Experimental results

| composition | superconducting temperature [K], measured |
|---|---|
| FeSe (monolayer, zero resistance, single layer on SrTiO3, FeTe/Si capped) | 23.5 |
| Bi1.8Pb0.26Sr2Ca2Cu3O10 (polycrystal) | 108 |
| YBa1.6Sr0.4Cu4O8 (Y-124) | 88 |
| W2C (L3' type) | 2.74 |
| Pd7P3 (complex, low-temperature form) | 0.7 |
| SrFe1.75Rh0.25As2 | 22 |
| MoN0.85 (amorphous, film, onset, on fused silica) | 4.7 |
| TiZrNbTa (Im-3m, bcc) | 8 |